Measured properties

NaNO2 | lab-measured | melting point 275 °C
Ge (cubic) | lab-measured | melting point 940 °C
LiPO3 | lab-measured | melting point 656 °C
Ca(NO3)2(H2O)4 (monoclinic) | lab-measured | melting point 43 °C
Ca2AlF7 | lab-measured | melting point 850 °C
NiTiO3 (R-3) | lab-measured | melting point 1780 °C
HfC (Fm-3m, B1 (NaCl), MC_x) | lab-measured | melting point 3930 °C
NiO | lab-measured | melting point 1980 °C
Ga3LaSnS7 (monoclinic, incongruent) | lab-measured | melting point 807 °C
NH2OH (solid) | lab-measured | melting point 34 °C
AgGaSiSe4 (congruent) | lab-measured | melting point 759 °C
Tl3V8O21 | lab-measured | melting point 518 °C
NdTe (Fm-3m, NaCl type) | lab-measured | melting point 2020 °C
Ni2P (congruent) | lab-measured | melting point 1100 °C
Al2O3 (rhombohedral) | lab-measured | melting point 2030 °C
Na3TiCl6 | lab-measured | melting point 553 °C
Be (99.5% pure metal) | lab-measured | melting point 1280 °C
Mo (Im-3m, bcc) | lab-measured | melting point 2620 °C
YNbO4 (fergusonite) | lab-measured | melting point 2000 °C
Cu (polycrystal, liquidus, fire-refined tough pitch copper, 99.88% Cu) | lab-measured | melting point 1080 °C
AgAsS2 | lab-measured | melting point 417 °C
Na2HPO3(H2O)5 | lab-measured | melting point 53 °C
Cr2O3 (eskolaite) | lab-measured | melting point 2270 °C
Cr5B3 | lab-measured | melting point 1900 °C
Mo | lab-measured | melting point 2620 °C
SbI3 | lab-measured | melting point 170 °C
N2O (solid) | lab-measured | melting point -91 °C
Li4UF8 (incongruent) | lab-measured | melting point 500 °C
NdGaO3 | lab-measured | melting point 1670 °C
Ga2O3 (β, approximate) | lab-measured | melting point 1800 °C
YB12 (incongruent) | lab-measured | melting point 2200 °C
Pd0.603Ag0.397 | lab-measured | melting point 1320 °C